PdSe2 ($E_g$ = 0.4 eV) is a narrow-gap material. LaPd3 has a band gap of 0 eV. It is a metal. CePd2Al is a metal ($E_g$ = 0 eV). PdSb has no band gap: it is a metal.